| formula | monoclinic angle β [°], lab-measured |
|---|---|
| (NH4)2H2P2O7 (γ, monoclinic) | 108.5 |
| Ca4YO(BO3)3 (Yb-doped laser crystal) | 101.2 |
| Pr40O72 | 100.2 |
| KMn8O16 (cryptomelane, ideal formula) | 90.95 |
| MnWO4 (huebnerite, wolframite type) | 91.18 |
| ZrSe3 | 97.48 |
| KFeSi3O8 (sanidine, monoclinic) | 116.1 |
| FeHo4S7 (Y5S7 type) | 105.7 |
| Na2RbC60 (powder, monoclinic polymer, 2.5 K) | 133.63 |
| F2 (powder, α, monoclinic, stable below 45.55 K) | 134.66 |
| Pb4Cu(SO4)(OH)8 (elyite) | 100.43 |
| Ag7TaS6 (powder, argyrodite-type, phase II (monoclinic), low-temperature phase, below about 280 K) | 90.07 |
| Na3AlF6 (powder, monoclinic, precipitated at Na:Al:F = 3:1:10) | 90.186 |
| Sc2Si2O7 (thortveitite) | 103.13 |
| Pb5Sb4S11 (boulangerite) | 100.8 |
| K0.70Sn2.70Bi11.30Se20 (monoclinic) | 116.88 |
| Ba(VO)2(PO4)2(H2O)4 | 90.172 |
| V2O3 (monoclinic) | 96.75 |
| Cu3(OH)2(CO3)2 (azurite, monoclinic) | 92.45 |
| Fe2(Mo2O7)(SeO3)2(H2O) | 132.14 |
| FeAsS (arsenopyrite) | 90 |
| Pb1.46Bi8.36S14 (V-1, pavonite homologue N=2) | 105 |
| Sr4Bi6Se13 | 90.58 |
| KAl2(AlSi3O10)(OH)2 (muscovite) | 96 |